Measured properties

CaSO4 (anhydrite (insoluble), 298 K) by measurement -> standard entropy 25.5 cal/(mol K)
BaMnO4 by measurement -> standard entropy 36.8 cal/(mol K)
MgCl2(H2O)4 (298 K) by measurement -> standard entropy 63.1 cal/(mol K)
Na2S2 (298 K) by measurement -> standard entropy 25 cal/(mol K)
Re by measurement -> standard entropy 8.74 cal/(mol K)
Rb2Si4O9 (298 K) by measurement -> standard entropy 71 cal/(mol K)
CuFeS2 (chalcopyrite, 298 K) by measurement -> standard entropy 31.15 cal/(mol K)
Na2S (298 K) by measurement -> standard entropy 23.4 cal/(mol K)
Sn (β, 298.15 K) by measurement -> standard entropy 12.29 cal/(mol K)
MnTe (NiAs type, 298 K) by measurement -> standard entropy 22.4 cal/(mol K)
HfC0.968 (298.15 K) by measurement -> standard entropy 9.431 cal/(mol K)
MoO3 (Pnma, molybdite, 298.15 K) by measurement -> standard entropy 18.58 cal/(mol K)
Pb2O(CO3) (298 K) by measurement -> standard entropy 48.5 cal/(mol K)
Fe3C (cementite, 298 K) by measurement -> standard entropy 25 cal/(mol K)
CuFe2O4 (298 K) by measurement -> standard entropy 33.7 cal/(mol K)
B4C (298 K) by measurement -> standard entropy 6.5 cal/(mol K)
PrH2 (298 K) by measurement -> standard entropy 13.57 cal/(mol K)
Dy2O3 (includes estimated entropy below lowest measured temperature, 298.15 K) by measurement -> standard entropy 35.8 cal/(mol K)
Sm (rhombohedral) by measurement -> standard entropy 16.28 cal/(mol K)
CdSb (298 K) by measurement -> standard entropy 22.85 cal/(mol K)
CuCl (298.16 K) by measurement -> standard entropy 20.2 cal/(mol K)
CdCl2(NH3)6 (298 K) by measurement -> standard entropy 109.2 cal/(mol K)
UCd11 (298 K) by measurement -> standard entropy 139.4 cal/(mol K)
FeO (298 K) by measurement -> standard entropy 13.5 cal/(mol K)